Reported measurements

- Cu (298 K): Poisson's ratio (lab-measured) 0.38
- SiO2 (amorphous, fused silica, fused silica sample I): Poisson's ratio (lab-measured) 0.17
- Mn (α-Mn): Poisson's ratio (lab-measured) 0.24
- Al (polycrystal, Hill average of single-crystal elastic constants, 77.2 K): Poisson's ratio (lab-measured) 0.353
- SiC (ceramic, α, hexagonal): Poisson's ratio (lab-measured) 0.19
- SiO2 (amorphous, film, ion-beam sputtered, annealed at 150 C): Poisson's ratio (lab-measured) 0.18
- Mo: Poisson's ratio (lab-measured) 0.294
- Ni: Poisson's ratio (lab-measured) 0.314
- B: Poisson's ratio (lab-measured) 0.227
- Bi0.5Sb1.5Te3 (polycrystal, zone melted, normal to growth direction): Poisson's ratio (lab-measured) 0.36
- InP (F-43m, zincblende, stress and strain within (111) plane, derived from measured elastic constants, 300 K): Poisson's ratio (lab-measured) 0.37
- Ge (treated as isotropic solid): Poisson's ratio (lab-measured) 0.2